Values from experiment

Experiments find that GdBa2Cu3O6.5 (Gd ordering) has a Néel temperature of 2.2 K.
Experiment gives CePtSi3 (I4mm, BaNiSn3 type, highest of two magnetic transitions) a Néel temperature of 4.8 K.